## GaAs ((100) face, MBE (4x6) or c(8x2) surface, with Al)
Measured results
Schottky barrier for electrons: 0.804 eV

## SiC (P63mc, 4H, effective barrier, inhomogeneous contact, unannealed, with Ti, 173 to 373 K)
Measured results
Schottky barrier for electrons: 1.22 eV

## GaN (film, n-type, MOVPE epilayer, with Ni)
Measured results
Schottky barrier for electrons: 0.96 eV

## CdS (n-type, with Pd)
Measured results
Schottky barrier for electrons: 0.62 eV

## InP (n-type, metal deposited at 300 K substrate temperature, with Pd)
Measured results
Schottky barrier for electrons: 0.48 eV

## GaN (film, with Ti)
Measured results
Schottky barrier for electrons: 0.65 eV

## ZnO (with Cu, 300 K)
Measured results
Schottky barrier for electrons: 0.45 eV

## CdTe (n-type, with Pt, 300 K)
Measured results
Schottky barrier for electrons: 0.89 eV

## SiO2 (amorphous, film, with Al)
Measured results
Schottky barrier for electrons: 3.3 eV

## GaAs (n-type, as deposited, Au-capped Ni film, ideality factor 1.01, with Ni, 300 K)
Measured results
Schottky barrier for electrons: 0.86 eV

## Si ((111) face, n-type, unreconstructed (1x1)i interface, with Ag)
Measured results
Schottky barrier for electrons: 0.7 eV

## SiC (P63mc, (000-1) face, 6H, laterally homogeneous, extrapolated to n=1, with Ti)
Measured results
Schottky barrier for electrons: 1.1 eV